Measured properties

As measured, In (polycrystal, tetragonal, 295 K) is found to have a linear thermal expansion coefficient of 30 10⁻⁶/K.

C (Fd-3m, diamond, synthetic type Ib) was studied experimentally, and its linear thermal expansion coefficient equals 1.1 10⁻⁶/K.